Values from experiment

Researchers measured FeTiO3 (R-3, ilmenite, against metallic iron at room temperature; ilmenite in lunar rock, for Fe, 295 K) and found that its isomer shift is 1.08 mm/s.

Researchers measured Fe0.33TiS2 (against Fe metal, for Fe, 300 K) and found that its isomer shift is 0.76 mm/s.